Laboratory data

formula, source, Debye temperature [K]
"KCl (approximate high-temperature limit, calorimetric)", measured, 236
"BiLa (Fm-3m, NaCl type, extrapolated to 0 K, calorimetric)", measured, 179
MgB2 (calorimetric), measured, 1050
"Fe (Debye fit where heat capacity is half the Dulong-Petit value, calorimetric)", measured, 420
"GaP (cubic, 300 K)", measured, 445
"Li (elastic, 298 K)", measured, 312
"K (approximate, rounded value)", measured, 100
"Ar (solid, from elastic constants extrapolated to 0 K, elastic, 0 K)", measured, 90
KCl (Fm-3m), measured, 235
"Ga (from data between one third of the Debye temperature and the Debye temperature, resistivity)", measured, 215
VB2, measured, 880
Ba8Zn2.1Ge41.5 (clathrate), measured, 210
"SrCl2 (Fm-3m, fluorite, Hill average from single-crystal constants, elastic, 300 K)", measured, 238
"Ba8Ga16Ge30 (n-type, diffraction)", measured, 259
"Cd (hcp, elastic, 0 K)", measured, 213
"C (diamond, approximate, rounded value)", measured, 1900